CaB6 (cubic) | experimental | density 2.49 g/cm³
FeAl (Pm-3m, B2) | experimental | density 5.6 g/cm³
MnCl2 (given as specific gravity) | experimental | density 2.98 g/cm³
Tl (initial density of shock-compression sample) | experimental | density 11.84 g/cm³
Mg (printed as relative density, 298 K) | experimental | density 1.745 g/cm³
Na (115 K) | experimental | density 1.006 g/cm³
Lu3Al5O12 (garnet, synthetic, specific gravity) | experimental | density 6.7 g/cm³
Ca(OH)2 (portlandite, given as specific gravity) | experimental | density 2.23 g/cm³